Values from experiment

- Sn2P2S6 (phase II (monoclinic, ferroelectric), Pc setting, 298 K): unit cell (lab-measured) a = 6.529 Å, b = 7.485 Å, c = 11.317 Å